- NbB (Cmcm, CrB type): superconducting temperature (experimental) 8.3 K